Laboratory data

By experiment, one obtains for CsBr (polycrystal, cubic, 293 K) a shear modulus of 8.8 GPa.

Measurements on Yb (fcc) yield a shear modulus of 9.9 GPa.

By experiment, one obtains for BeO (ceramic, α, ~99% pure) a shear modulus of 148 GPa.

Measurements on V2AlC (polycrystal) yield a shear modulus of 116 GPa.

By experiment, one obtains for Fe (ferromagnetic, relaxed, resolved along <111> on {110}, {211} or {321}) a shear modulus of 64.8 GPa.

Measurements on Al (fcc) yield a shear modulus of 25.5 GPa.

Measurements on CsBr (Pm-3m, CsCl type, Hill average of single-crystal constants, 286 K) yield a shear modulus of 8.9 GPa.

Measurements on Y3Al5O12 (Ia-3d, garnet) yield a shear modulus of 113 GPa.

By experiment, one obtains for MgO a shear modulus of 131.5 GPa.

By experiment, one obtains for MgAl2O4 (Fd-3m, spinel, natural crystal, isotropic Hashin-Shtrikman average of single-crystal constants, 298 K) a shear modulus of 108.3 GPa.

By experiment, one obtains for Ag (polycrystal) a shear modulus of 29.42 GPa.

By experiment, one obtains for Mg1.84Fe0.16SiO4 (Imma, wadsleyite) a shear modulus of 108.9 GPa.

By experiment, one obtains for SiO2 (amorphous, vitreous silica, 298 K) a shear modulus of 30.5 GPa.

Measurements on Hf (hcp) yield a shear modulus of 56 GPa.

By experiment, one obtains for CaTiO3 (perovskite, isotropic aggregate) a shear modulus of 104 GPa.

By experiment, one obtains for Pb (typical value) a shear modulus of 5.5 GPa.

By experiment, one obtains for Ca3Al2(SiO4)3 (grossular garnet, 600 K) a shear modulus of 103.1 GPa.

By experiment, one obtains for Tb (P63/mmc, α, hcp) a shear modulus of 22.85 GPa.

By experiment, one obtains for MgO a shear modulus of 129 GPa.

Measurements on TiS2 (polycrystal, textured, intralayer shear, from faster transverse mode, in the basal plane) yield a shear modulus of 34.7 GPa.

By experiment, one obtains for Cu (polycrystal, wire) a shear modulus of 44 GPa.

By experiment, one obtains for K2CuF4 (tetragonal, Hill average of single-crystal constants, 298 K) a shear modulus of 20.28 GPa.

By experiment, one obtains for Na0.65WO3 (cubic, Hill average from measured single-crystal constants, 431 K) a shear modulus of 82.1 GPa.

By experiment, one obtains for TlBr (Pm-3m, CsCl type, Hill average of single-crystal constants, 300 K) a shear modulus of 8.79 GPa.

Measurements on Al (polycrystal, fcc, Hill average of single-crystal constants) yield a shear modulus of 26 GPa.

Measurements on CsCl (Pm-3m, CsCl type, Hill average from single-crystal constants, 286 K) yield a shear modulus of 10.14 GPa.

Measurements on Ge (single-crystal shear modulus equal to (C11-C12)/2, not polycrystal average, 300 K) yield a shear modulus of 40.5 GPa.

By experiment, one obtains for Co74Fe6B20 (amorphous, 298 K) a shear modulus of 66.7 GPa.

Measurements on MgAl2O4 (spinel, isotropic mean value for mineral) yield a shear modulus of 116.5 GPa.

By experiment, one obtains for Th a shear modulus of 27 GPa.

Measurements on KCl0.832Br0.168 (Fm-3m, rock salt, Hill average from single-crystal constants, 298 K) yield a shear modulus of 9.11 GPa.

Measurements on MgO (ceramic, extrapolated to zero porosity) yield a shear modulus of 134 GPa.